Researchers measured Cr (3s, for Cr) and found that its core-level binding energy is 74.3 eV.
When Ba0.9Ce0.1Mn0.7Cu0.3O3 (Mn 2p3/2, deconvoluted Mn(III) component, nominal composition, for Mn) is measured, the core-level binding energy is 641.3 eV.